## Zn (at 254 nm)
Experimental results
reflectance: 63.5 %